Values from experiment

Task: give the experimental result for ZnCaOS (hexagonal).
Answer: unit cell a = 3.757 Å

Task: give the experimental result for FeCO3 (R-3c, siderite).
Answer: unit cell a = 4.693 Å, c = 15.386 Å